Reported measurements

compound, source, work of adhesion [J/m²]
"Fe3O4 ((111) face, magnetite, supported metal nanoparticles, with Pd)", measured, 3.25